Values from experiment

composition, source, elastic constant C12 [GPa]
"CdGeAs2 (tetragonal, 298 K)", experimental, 59.6